Fe2(OH)2(SO4)2(H2O)7 (at 589 nm, hohmannite, middle principal value) by measurement -> refractive index 1.643
Pt(NH3)2Cl2 (at 589 nm, least principal value) by measurement -> refractive index 1.706
LiAlSi2O6 (C2/c, spodumene, approximate average for gem material) by measurement -> refractive index 1.66
SiO2 (amorphous, at 1.22364e+06 nm, fused silica, at 245 GHz) by measurement -> refractive index 1.9516
Tl0.97K0.03Al(SO4)2(H2O)12 (at 718 nm, alum, 283 to 296 K) by measurement -> refractive index 1.4911
ZrF4 (at 589 nm, ZrF4 type, middle principal value) by measurement -> refractive index 1.57
SiO2 (at 124069 nm, quartz, in the basal plane) by measurement -> refractive index 2.119
Si3N4 (amorphous, film, at 632.8 nm, deposited at 380 C, contains hydrogen (Si-H 12-16%, N-H 2-7%)) by measurement -> refractive index 2
KAlSi3O8 (at 589 nm, microcline, least principal value) by measurement -> refractive index 1.523
PbCO3 (greatest principal value) by measurement -> refractive index 2.084
YAlO3 (Ce-doped) by measurement -> refractive index 1.91
SiO2 (amorphous, visible spectrum) by measurement -> refractive index 1.46
Be3Al2Si6O18 (at 589 nm, beryl, synthetic emerald with 2% Cr2O3, along c) by measurement -> refractive index 1.573
NiSeO3(H2O)2 (at 589 nm, ahlfeldite, single value) by measurement -> refractive index 1.744
CaB2(SiO4)2 (at 589 nm, danburite, least principal value) by measurement -> refractive index 1.627
NH4H2PO4 (along c) by measurement -> refractive index 1.468
K3H(SO4)2 (at 589 nm, monoclinic, least principal value) by measurement -> refractive index 1.4793
Al2SiO5 (Pnma, at 589 nm, sillimanite, middle principal value) by measurement -> refractive index 1.658
KMnO4 (at 589 nm, least principal value) by measurement -> refractive index 1.8
Na2Zn(SO4)2(H2O)4 (at 589 nm, greatest principal value) by measurement -> refractive index 1.515
CaFeSi2O6 (at 589 nm, hedenbergite, greatest principal value) by measurement -> refractive index 1.756
TiO2 (film, at 530 nm, evaporated from TiO, substrate 450 C) by measurement -> refractive index 2.62
K2PdCl4 (at 589 nm, tetragonal, along c) by measurement -> refractive index 1.523
BaGeO3 (at 589 nm, hexagonal, greatest principal value) by measurement -> refractive index 1.726